Measured properties

GaS (P63/mmc, β) by measurement -> elastic constant C44 13 GPa
CaMoO4 (tetragonal, 293 K) by measurement -> elastic constant C44 37 GPa